Values from experiment

Experiment gives Co96B4 (film, hcp, electroless-deposited) a saturation magnetisation of 1.4 T.
Experiment gives Fe4N (Pm-3m, γ′, antiperovskite, 298 K) a saturation magnetisation of 1.8 T.
Experiment gives Fe68.6Ga31.4 (water-quenched, 298 K) a saturation magnetisation of 1.1 T.
Experiments find that PtCo (ordered tetragonal) has a saturation magnetisation of 0.73 T.
Experiments find that Mn1.11Al0.89 (τ, tetragonal, metastable phase, 72 wt% Mn) has a saturation magnetisation of 0.73 T.
Experiment gives Co65Fe15B20 (298 K) a saturation magnetisation of 1.3 T.
Experiments find that SrFe12O19 (P63/mmc, ceramic, M-type hexagonal ferrite) has a saturation magnetisation of 0.42 T.
Experiment gives CoFe2O4 (spinel, bulk value) a saturation magnetisation of 0.53 T.
Experiment gives Ni50Fe50 (298 K) a saturation magnetisation of 1.6 T.
Experiment gives Fe79.4Ga20.6 (water-quenched, 298 K) a saturation magnetisation of 1.5 T.
Experiments find that Yb3Fe5O12 (Ia-3d, garnet, 293 K) has a saturation magnetisation of 0.15 T.
Experiment gives Fe a saturation magnetisation of 2.2 T.
Experiment gives Fe (Im-3m, bcc, extrapolated to 0 K, 0 K) a saturation magnetisation of 2.2 T.
Experiments find that YFeO3 (orthorhombically distorted perovskite) has a saturation magnetisation of 0.011 T.
Experiment gives Ba2Mg2Fe12O22 (saturation flux density, 300 K) a saturation magnetisation of 0.15 T.
Experiment gives Y1.2Lu0.5Sm0.4Ca0.9Ge0.9Fe4.1O12 (Ia-3d, film, garnet) a saturation magnetisation of 0.03 T.
Experiment gives Mn5Ge3 a saturation magnetisation of 1.2 T.
Experiments find that Gd0.50Cr0.50 (amorphous, 4.2 K) has a saturation magnetisation of 1.5 T.
Experiments find that Co (hexagonal, saturation polarization, rounded) has a saturation magnetisation of 1.8 T.
Experiment gives MnSb (293 K) a saturation magnetisation of 0.96 T.
Experiment gives Co (hexagonal) a saturation magnetisation of 1.8 T.
Experiments find that MnBi has a saturation magnetisation of 0.77 T.
Experiment gives NdFe11TiN1.5 (300 K) a saturation magnetisation of 1.3 T.
Experiments find that Y3Fe5O12 (film, garnet, single-crystal film) has a saturation magnetisation of 0.18 T.
Experiment gives Co81Cr19 (P63/mmc, film, hcp, 200 nm thick film, 298 K) a saturation magnetisation of 0.63 T.
Experiments find that Mn2Ru0.48Ga (film, L2_1, sputtered film on MgO (001), 300 K) has a saturation magnetisation of 0.026 T.
Experiments find that Mg0.95Fe2.05O4 (polycrystal, spinel, 77 K) has a saturation magnetisation of 0.23 T.
Experiments find that Fe3O4 (magnetite, bulk) has a saturation magnetisation of 0.59 T.
Experiments find that Fe67Co18B14Si1 (amorphous) has a saturation magnetisation of 1.8 T.
Experiment gives Fe2O3 (R-3c, hematite, weak ferromagnetism from spin canting, above Morin transition, approximate, in the basal plane) a saturation magnetisation of 0.0031 T.
Experiments find that Fe0.942Si0.058 has a saturation magnetisation of 2 T.
Experiment gives BaFe12O19 (anisotropic permanent magnet sample) a saturation magnetisation of 0.46 T.